CsNdNb₂O₇ is known to have a bandgap of 3.64 eV. With a bandgap of 2.4 eV, CsCdCeSe₃ is a semiconductor.